Values from experiment

Researchers measured CeS (Fm-3m, cubic, for Ce) and found that its effective paramagnetic moment is 2.57 μB.